## HgIn2Te4 (I-42m, defect stannite, 77 K or room temperature)
Lab-measured results
elastic constant C66: 24.1 GPa

## BaTiO3 (4mm)
Lab-measured results
elastic constant C66: 113 GPa

## C (graphite)
Lab-measured results
elastic constant C66: 440 GPa

## KNbO3
Lab-measured results
elastic constant C66: 95.5 GPa